Researchers measured W (from elastic constants, T to 0 K, elastic) and found that its Debye temperature is 384 K.